FeCl3 (calorimetric) | measured | Debye temperature 360 K
RbI (Fm-3m, NaCl type, elastic) | measured | Debye temperature 102 K
CdCr2Se4 (spinel, 90 K) | measured | Debye temperature 360 K
Pb (fit to heat capacity over a wide temperature range, pre-1926 data, calorimetric) | measured | Debye temperature 88 K